Experimental results

[measured] Ge (representative value, low audio frequency, 298 K): static permittivity = 16
[measured] Ba0.4Sr0.6TiO3 (film, at 1 MHz, annealed, on MgO, 300 K): static permittivity = 2290
[measured] C (Fd-3m, polycrystal, diamond, CVD, at 145 GHz, 298 K): static permittivity = 5.7
[measured] Pb(Zr0.3Ti0.7)O3 (film, at 100 Hz, sol-gel film): static permittivity = 375
[measured] MgTa1.5Nb0.5O6 (ceramic, at microwave frequency): static permittivity = 28
[measured] Ca0.28125Sr0.01875Li0.35Sm0.35TiO3 (ceramic, microwave frequency, sintered at 1250 C): static permittivity = 118
[measured] SrTiO3 (approximate value, along [110], 298 K): static permittivity = 300
[measured] TiO2 (P42/mnm, film, rutile, 3.5-26 nm film, O2-plasma oxidised above 380 C): static permittivity = 120
[measured] ZnWO4 (ceramic, at microwave frequency): static permittivity = 14
[measured] Pb(Zr0.52Ti0.48)O3 (ceramic, approximate typical value): static permittivity = 1000
[measured] Li2MoO4 (ceramic, microwave, cold sintered, 95.7% dense): static permittivity = 5.6
[measured] ZnTe (300 K): static permittivity = 10